Reported measurements

Experiments find that Si (donor (+/0), bond-centred muonium, for Mu) has a defect level below the conduction band of 0.2 eV.
Experiments find that GaN (film, deep level correlated with Fe concentration, in AlGaN/GaN HEMT growth, for Fe) has a defect level below the conduction band of 0.57 eV.
Experiments find that Ge (acceptor, (--/-) transition, for vacancy-oxygen complex) has a defect level below the conduction band of 0.21 eV.
Experiments find that Si (double donor, 0/+ transition, average over thermal donor species, Czochralski Si, for oxygen-related thermal donor) has a defect level below the conduction band of 0.07 eV.
Experiments find that Si (acceptor level, for Sn-vacancy pair) has a defect level below the conduction band of 0.214 eV.
Experiment gives Ge (acceptor, second level, for Au) a defect level below the conduction band of 0.2 eV.
Experiments find that Si (acceptor, neutral to singly negative, for vacancy-oxygen pair (A-center)) has a defect level below the conduction band of 0.17 eV.
Experiments find that SiC (6H, donor, cubic site c1, for N) has a defect level below the conduction band of 0.138 eV.
Experiments find that SiC (P63mc, 4H, donor, deeper level, for Cr) has a defect level below the conduction band of 0.74 eV.
Experiments find that C (diamond, deep donor, for N) has a defect level below the conduction band of 1.7 eV.
Experiments find that SiC (P63mc, 4H, ID defect, single positive charge state, quasi-cubic and hexagonal sites, high-purity semi-insulating, for carbon vacancy) has a defect level below the conduction band of 1.79 eV.
Experiments find that Al2O3 (film, 6 nm thick ALD film, for O vacancy) has a defect level below the conduction band of 1.57 eV.
Experiments find that Si (oxygen-containing silicon, for oxygen-associated defect of the 12 micron infrared band) has a defect level below the conduction band of 0.17 eV.
Experiment gives InP (donor, substitutional, for Ti) a defect level below the conduction band of 0.63 eV.
Experiments find that GaN (often ascribed to C, for C) has a defect level below the conduction band of 3.28 eV.
Experiments find that Si (acceptor, substitutional B, interstitial Fe, for B-Fe pair) has a defect level below the conduction band of 0.23 eV.
Experiments find that Si (double donor, +/+2 transition, approximate, for oxygen-related thermal double donor) has a defect level below the conduction band of 0.15 eV.
Experiments find that Si (donor, pair axis <111>, for Mn-Al pair) has a defect level below the conduction band of 0.45 eV.
Experiment gives Si (electron trap, for Pt-H complex) a defect level below the conduction band of 0.5 eV.
Experiments find that Si (irradiation-induced defect, for divacancy) has a defect level below the conduction band of 0.21 eV.
Experiment gives Ge (double acceptor, doubly charged A2-, for Ni) a defect level below the conduction band of 0.3 eV.
Experiments find that Si (donor, interstitial, for Nb) has a defect level below the conduction band of 0.62 eV.
Experiments find that Ge (Fd-3m, diamond, donor, for As) has a defect level below the conduction band of 0.013 eV.
Experiment gives Si (donor, deeper level, annealed around 450 C, for oxygen-related thermal donor) a defect level below the conduction band of 0.15 eV.